Measured properties

ZrO2 by measurement -> bulk modulus 180 GPa
Si by measurement -> bulk modulus 100 GPa
Ge (298 K) by measurement -> bulk modulus 77 GPa
NaCl (Fm-3m, polycrystal, halite, adiabatic, polycrystalline average, 298 K) by measurement -> bulk modulus 25 GPa
Ni (unmagnetised, hard, approximate value, 293 K) by measurement -> bulk modulus 188 GPa
Co2SiO4 by measurement -> bulk modulus 161 GPa
Au by measurement -> bulk modulus 166 GPa
MgAl2O4 (isothermal) by measurement -> bulk modulus 196 GPa
Al (approximate value) by measurement -> bulk modulus 77 GPa
Fe (ε, high-pressure phase, zero-pressure value) by measurement -> bulk modulus 195 GPa
Ni (unmagnetised, soft, approximate value, 293 K) by measurement -> bulk modulus 177 GPa
ZrO2 (powder, high-pressure orthorhombic-I, isothermal, zero-pressure value from 10-25 GPa data, derivative assumed 5) by measurement -> bulk modulus 220 GPa
Mg3Al2Si3O12 (Ia-3d, garnet, from high-pressure experiments) by measurement -> bulk modulus 175 GPa
Pr by measurement -> bulk modulus 30 GPa
C2N2(CH2) (nanoplatelets, compressed up to 30 GPa) by measurement -> bulk modulus 258 GPa
Pd77.5Cu6Si16.5 (amorphous) by measurement -> bulk modulus 168 GPa